In the laboratory, W (body-centered cubic) shows a resistivity of 5.5 μΩ cm. In the laboratory, Ir (printed as electrical conductivity, 293 K) shows a resistivity of 4.9 μΩ cm.